Researchers measured PuGe3 (Pm-3m, AuCu3 type) and found that its density is 10 g/cm³.
Researchers measured Au (solid at the melting point, 1336 K) and found that its density is 18 g/cm³.
Researchers measured SiO2 (cristobalite, specific gravity) and found that its density is 2.3 g/cm³.
Researchers measured SiO2 (amorphous, fused silica, given as specific gravity) and found that its density is 2.2 g/cm³.
When Na4Ge2S6(H2O)14 (triclinic) is measured, the density is 1.8 g/cm³.
Researchers measured NiSb (P63/mmc, breithauptite, niccolite type, 298 K) and found that its density is 8.6 g/cm³.
When Co3B (orthorhombic, theoretical density) is measured, the density is 8.1 g/cm³.
Researchers measured KMgCl3(H2O)6 (carnallite, printed as specific gravity) and found that its density is 1.6 g/cm³.
When Sr10(SiO4)2(PO4)2(SO4)2F2 (hexagonal, directly measured) is measured, the density is 4 g/cm³.
When RbIn(SO4)2(H2O)12 (alum) is measured, the density is 2.1 g/cm³.
Researchers measured Be3Al2Si6O18 (beryl, flux-grown synthetic emerald, iron added) and found that its density is 2.7 g/cm³.
When Mo (wire, 298 K) is measured, the density is 10 g/cm³.
When KCl (face-centered cubic) is measured, the density is 2 g/cm³.
When (Hg2)2(H2PO4)(PO4) (C2/c, X-ray density) is measured, the density is 7.3 g/cm³.
Researchers measured MnSeO4(H2O) (C2/c, kieserite type) and found that its density is 3.5 g/cm³.
When CdTm2S4 (Fd-3m, spinel) is measured, the density is 5.6 g/cm³.
When AgI (P63mc, iodargyrite, zincite type, 298 K) is measured, the density is 5.7 g/cm³.
Researchers measured LiGaGe2S6 (orthorhombic) and found that its density is 3 g/cm³.
Researchers measured Fe (initial density of shock samples) and found that its density is 7.9 g/cm³.
Researchers measured Au (native mineral, specific gravity) and found that its density is 19 g/cm³.
When S (α-S, 293 K) is measured, the density is 2 g/cm³.
Researchers measured PbCO3 (Pnma, cerussite, calculated from unit cell) and found that its density is 6.6 g/cm³.
Researchers measured Fe3S (I-4, Cr3P type, 298 K) and found that its density is 7 g/cm³.
Researchers measured Ca3Fe2(SiO4)3 (Ia-3d, andradite) and found that its density is 3.9 g/cm³.